- LaMnO3 (distorted perovskite): magnetic order (measured) antiferromagnetic
- Zn0.5Ni0.5Fe2O4: magnetic order (measured) ferrimagnetic
- Ni0.60Cu0.32Si0.07: magnetic order (measured) ferromagnetic
- GdFe2 (amorphous, sputtered): magnetic order (measured) ferrimagnetic
- UNiGa3: magnetic order (measured) antiferromagnetic
- LaMn3V4O12 (cubic AA'3B4O12 perovskite): magnetic order (measured) antiferromagnetic
- ZrFe1.98Al0.02 (Fd-3m, C15 (MgCu2 type)): magnetic order (measured) ferromagnetic
- Cu2OSeO3 (powder): magnetic order (measured) ferrimagnetic
- CoS2 (at low temperature): magnetic order (measured) ferromagnetic
- FeCr2S4 (cubic): magnetic order (measured) ferrimagnetic
- BaCdVO(PO4)2 (polycrystal): magnetic order (measured) antiferromagnetic
- YTiO3 (perovskite): magnetic order (measured) ferromagnetic
- La2CuO4 (slightly oxygen-deficient, La2CuO4-δ): magnetic order (measured) antiferromagnetic
- Nd (α): magnetic order (measured) antiferromagnetic
- Pr (P63/mmc, double hcp, sinusoidal): magnetic order (measured) antiferromagnetic
- NiFe2O4 (Fd-3m, spinel, inverse spinel): magnetic order (measured) ferrimagnetic